According to lab measurements, KNO3 (at 589 nm, lower of two listed indices) has a refractive index of 1.335.
According to lab measurements, SiC (P63mc, at 671 nm, 6H, in the basal plane) has a refractive index of 2.6273.
According to lab measurements, Fe2O3 (R-3c, hematite) has a refractive index of 3.15.
According to lab measurements, Al6Si2O13 (at 589 nm, mullite, synthetic, least principal value) has a refractive index of 1.642.
In the laboratory, Mg2SiO4 (Pnma, at 1140 nm, forsterite, least principal value) shows a refractive index of 1.636.
According to lab measurements, ThSiO4 (I41/amd, at 589 nm, α, zircon type (thorite), grown from tungstate melt, along c) has a refractive index of 1.885.
According to lab measurements, Fe2(TeO3)3(H2O)2 (P-1, at 589 nm, emmonsite, least principal value) has a refractive index of 1.962.
According to lab measurements, YVO4 (I41/amd, zircon, Nd-doped laser crystal, along c) has a refractive index of 2.17.